formula & method & superconducting temperature [K] \\
\hline
Pb0.8Mo5.1S6 (Chevrel) & experiment & 12.3 \\
La1.85Sr0.15Cu0.99Zn0.01O4 (zero resistance, oxygen content 4-y) & experiment & 28 \\